composition	superconducting temperature (lab-measured) [K]
Nb0.203Mo0.282Ru0.336Rh0.076Pd0.103 (hcp)	6.1
Sb2Te3 (C2/m, polycrystal, monoclinic C2/m, metastable (quenched from high pressure), fully superconducting below this, ambient pressure)	1.75
La1.7Ho0.1Sr0.2CuO4 (onset, oxygen content 4-y)	33
V3Si0.46Ga0.54 (Pm-3n, Cr3Si type)	7.4
BaFe2(As0.7P0.3)2	30
YBa2Cu3O6.96 (ceramic, inductive onset, 5 gauss field)	92
K3C60 (annealed 15 days, transition width 0.75 K)	19.2
Ga	1.09
EuFBiS2	0.3
N0.91Nb0.99Ta0.01	15.62
YBa2Cu3O7 (film, 123, zero resistance)	93
Pa	0.43
Ta3Sn (Pm-3n, A15)	8.4
Ir4Sc5Si10 (tP38 (Co4Sc5Si10 type))	8.46
Eu0.63Sn0.38Mo6S6.93 (Chevrel phase)	8
NbN (Fm-3m, film, B1 (NaCl type), sputtered on substrate at 700 C)	17.3
Cu1.4Mo6Se8 (read from a figure)	5.9
Bi2Sr2CaCu2O8 (2212, zero resistance, as-grown textured fibre, Pb-doped, nominal Bi(Pb)-Sr-Ca-Cu 2(0.4)-2-2.8-7.5)	76
Sn	3.69
Nb3Ga (prepared by fusion)	15.3
PdH (maximum, made by H implantation, transition 0.5 K broad)	8.8
Ag0.2Sn0.2Bi0.2In0.4Te (Fm-3m, NaCl-type)	2.4
Nb3Au	10.8
Tl2Ba2CuO6 (Tl-2201, nominal formula)	95